Reported measurements

Experiment gives DyBa2Cu3O7 (approximate, for Dy) an ordered moment of 7 μB.
Experiments find that MnSi (P213, cubic B20, helimagnetic ordered state, for Mn) has an ordered moment of 0.4 μB.
Experiments find that Fe0.5Ni0.5 (disordered, for Ni, 300 K) has an ordered moment of 0.78 μB.
Experiment gives HoTiO3 (size; antiparallel to Ho ferromagnetic component, for Ti) an ordered moment of 0.7 μB.